Values from experiment

Na2SiO3 (Cmc21, nonbridging oxygen, for Si-O) | lab-measured | bond length 1.592 Å